Reported measurements

Al2SiO4F2 (topaz, mean of two Al-F, octahedral Al, for Al-F) | measured | bond length 1.795 Å
Ba2TeO (average, coordination number 1, for Ba-O) | measured | bond length 2.45 Å
CaCd2As2 (P-3m1, CaAl2Si2 type, for Ca-As) | measured | bond length 3.06 Å
Eu2SiO4 (Pnma, β, orthorhombic Pnma, average over 7-coordinate Eu2 site, for Eu-O) | measured | bond length 2.57 Å
Eu6S(BO3)4 (P63mc, shortest, Eu1-S, for Eu-S) | measured | bond length 3.222 Å
Cs2PtI6 (for Pt-I) | measured | bond length 2.697 Å
Ba (Im-3m, bcc, for Ba-Ba, 298 K) | measured | bond length 4.35 Å
UIr2 (Fd-3m, MgCu2 type (C15), for Ir-Ir, 293 K) | measured | bond length 2.6549 Å